Laboratory data

compound & method & density [g/cm³] \\
\hline
Ga2O3 (α, 293 K) & experiment & 6.48 \\